Measured properties

[measured] NaHg2: formation enthalpy = -18 kcal/mol
[measured] CuBr2 (298 K): formation enthalpy = -34 kcal/mol
[measured] Mo5Si3 (298 K): formation enthalpy = -74 kcal/mol
[measured] BaCO3 (witherite, 298 K): formation enthalpy = -284 kcal/mol
[measured] NbAl3 (298 K): formation enthalpy = -28 kcal/mol
[measured] Cr2N0.969 (corrected for sample impurities, 298.15 K): formation enthalpy = -30 kcal/mol
[measured] CdO (291 K): formation enthalpy = -63 kcal/mol